Reported measurements

composition & method & unit cell \\
\hline
Ba(Er0.67W0.33)O3 ((NH4)3FeF6 type) & experiment & a = 8.386 Å \\
Eu (bcc) & experiment & a = 4.572 Å \\